Values from experiment

Researchers measured Y2FeSbO7 (Fd-3m, powder, pyrochlore, relative to alpha-Fe; main doublet, 95.5% area, for Fe, 298 K) and found that its isomer shift is 0.38 mm/s.
When FeBr2 (relative to iron foil, high-spin Fe(II), for Fe) is measured, the isomer shift is 1.12 mm/s.
Researchers measured Gd2BaZnO5 (powder, against alpha-Fe; dilute Fe dopant at Zn site, for Fe) and found that its isomer shift is 0.26 mm/s.
Researchers measured KSb4F13 (relative to InSb, for Sb) and found that its isomer shift is -5.75 mm/s.